Measured properties

## MoO3 (film, CVD at 200 C, precursor/O2 ratio 1/40, as deposited, for Li)
Experimental results
diffusion coefficient: 4.9e-12 cm²/s

## Cr0.09Ti0.91 (β, intrinsic diffusion coefficient in alloy, for Cr, 1258 K)
Experimental results
diffusion coefficient: 3.7e-09 cm²/s

## Si (for B, 1373 K)
Experimental results
diffusion coefficient: 4e-13 cm²/s

## Ge (for B, along [100], 1123 K)
Experimental results
diffusion coefficient: 1.3e-16 cm²/s

## Ti0.9959Ni0.0041 (Im-3m, β, for Ti, 1184.15 K)
Experimental results
diffusion coefficient: 1.01e-09 cm²/s

## Cu0.80Zn0.20 (alpha brass, chemical interdiffusion, for Zn, 1023 K)
Experimental results
diffusion coefficient: 1.95e-09 cm²/s

## AgBr (0-0.1 mol% dopant, for Cu, 523 K)
Experimental results
diffusion coefficient: 8e-07 cm²/s

## Si (for Ga, 1429 K)
Experimental results
diffusion coefficient: 1e-12 cm²/s

## Cr8.8Ni40Co51 (ternary interdiffusion, main coefficient, Co as solvent, solvent-fixed frame, for Cr, 1573 K)
Experimental results
diffusion coefficient: 1.09e-09 cm²/s

## La2Ni0.75Cu0.25O4 (K2NiF4 type, tracer D*, oxygen-excess (4+delta), for O, 973 K)
Experimental results
diffusion coefficient: 4e-08 cm²/s

## Ti (zero magnetic field, for Ni, 1115.6 K)
Experimental results
diffusion coefficient: 1.14e-08 cm²/s

## Fe (γ, dilute solid solution, for Ni, 1373 K)
Experimental results
diffusion coefficient: 8e-12 cm²/s

## Au (for Po, 743 K)
Experimental results
diffusion coefficient: 1.2e-14 cm²/s

## Fe (α, for C, 573 K)
Experimental results
diffusion coefficient: 4.3e-10 cm²/s

## Ag (for Ag, 1073 K)
Experimental results
diffusion coefficient: 3.3e-10 cm²/s

## ZnO (polycrystal, bulk (lattice) diffusion, for O, 1173 K)
Experimental results
diffusion coefficient: 5.53e-17 cm²/s

## Cu0.991In0.009 (intrinsic diffusion coefficient, for In, 1089 K)
Experimental results
diffusion coefficient: 8.85e-10 cm²/s

## Si (amorphous, film, hydrogenated a-Si:H, glow discharge deposited, for Fe, 673 K)
Experimental results
diffusion coefficient: 2e-15 cm²/s

## Cr0.095Ni0.204Co0.70 (fcc, main ternary interdiffusion coefficient, Co solvent-fixed frame, for Cr, 1573 K)
Experimental results
diffusion coefficient: 6e-10 cm²/s

## AlAs (approximate, for Zn, 830 K)
Experimental results
diffusion coefficient: 9e-11 cm²/s

## Cu2O (self-diffusion, Cu-deficient, O2 pressure 101.325 hPa, for Cu, 1273 K)
Experimental results
diffusion coefficient: 8.3e-08 cm²/s

## Ba2Co9O14 (ceramic, tracer D*, tentative, fitted far from surface only, for O, 921 K)
Experimental results
diffusion coefficient: 2.5e-12 cm²/s

## Fe (α, for Co, 1073 K)
Experimental results
diffusion coefficient: 1.9e-12 cm²/s

## U (0.025 at% Mg, for Mg, 673 K)
Experimental results
diffusion coefficient: 1.2e-11 cm²/s

## Ti (for H, 303 K)
Experimental results
diffusion coefficient: 6.1e-12 cm²/s

## Al2O3 (sapphire, for Cr, 1473 K)
Experimental results
diffusion coefficient: 3.64e-14 cm²/s

## Fe (Im-3m, α, zone-refined, for H, 296 K)
Experimental results
diffusion coefficient: 7e-05 cm²/s

## Cu0.775Zn0.225 (α, chemical interdiffusion coefficient, read from a curve, for Zn, 1057 K)
Experimental results
diffusion coefficient: 3.1e-09 cm²/s

## Si (some tabulated values extrapolated from lower temperatures, for Fe, 1473 K)
Experimental results
diffusion coefficient: 6.6e-06 cm²/s

## KAlSi3O8 (orthoclase, natural Or94 grains in alkali salt fluid, cylindrical model, for K, 973 K)
Experimental results
diffusion coefficient: 7.8e-15 cm²/s

## SiC (effective, slow branch, for Be, 2073 K)
Experimental results
diffusion coefficient: 3e-12 cm²/s

## Al (for Mg, 698 K)
Experimental results
diffusion coefficient: 1.5e-10 cm²/s